Measured properties

Researchers measured InP (acceptor, for Cr) and found that its defect level above the valence band is 0.96 eV. Researchers measured MnO (acceptor, for Li) and found that its defect level above the valence band is 0.4 eV. When GaAs (acceptor, neutral to singly ionized, substitutional metal site, for Fe) is measured, the defect level above the valence band is 0.52 eV. When GaN (carbon-related, for C) is measured, the defect level above the valence band is 0.86 eV.